Experiment gives W ((100) face, desorption activation energy, first order, for CH4) a heat of adsorption of 7 kcal/mol.
Experiment gives Mo (film, constant with coverage, immobile layer, for O2, 296 K) a heat of adsorption of 170 kcal/mol.